Reported measurements

| composition | density [g/cm³], experimental |
|---|---|
| KF (Fm-3m, rock salt, X-ray density) | 2.526 |
| ZnAl2Te4 | 4.955 |
| FeSb2S4 (Pnma, berthierite, calculated from X-ray cell) | 4.645 |
| Cu9S5 (Fm-3m, digenite) | 5.6 |